Measured properties

[experimental] (UO2SO4)2(H2SO4)(H2O)5 (Pnnm, calculated from measured cell): density = 3.2 g/cm³
[experimental] KCs2MnF6 (I4/mmm, powder): density = 4.2 g/cm³